Reported measurements

## CdTe ((100) face, room temperature deposit, not ordered, abrupt interface, with InSb)
Measured results
size of the valence band offset: 0.87 eV

## AlN ((0001) face, with InN)
Measured results
size of the valence band offset: 1.3 eV